Measured properties

Experiment gives Ti (Im-3m, β, for Sn, 1673 to 1923 K) an activation energy of diffusion of 45 kcal/mol.

Experiment gives Pb (various Tl concentrations, for Tl, 543 to 588 K) an activation energy of diffusion of 24.6 kcal/mol.